Laboratory data

| composition | electron mobility [m²/(V s)], measured |
|---|---|
| PbTe | 0.12 |